Q: What static permittivity has been measured for Ba(Ni0.5W0.5)O3 (ceramic, at microwave frequency)?
A: 18.

Task: give the experimental result for K2Sr9Nb20O60 (tetragonal tungsten bronze, single domain, at 1 kHz, along c, 294 K).
Answer: static permittivity 800

Task: give the experimental result for BeO (ceramic, 99.5% purity).
Answer: static permittivity 7

Task: give the experimental result for KH2PO4 (298 K).
Answer: static permittivity 30

Task: give the experimental result for PbZr0.52Ti0.48O3 (film, polycrystalline sputtered film, composition of target, 298 K).
Answer: static permittivity 751

Task: give the experimental result for GaAs (high resistivity, typical at microwave frequencies).
Answer: static permittivity 13

Task: give the experimental result for PbIn0.135Mg0.1367Nb0.4083Ti0.32O3 (rhombohedral, poled along [111], single-domain 3m, along [111], 298 K).
Answer: static permittivity 1180

Task: give the experimental result for CaSO4(H2O)2 (component 22, 298 K).
Answer: static permittivity 5.24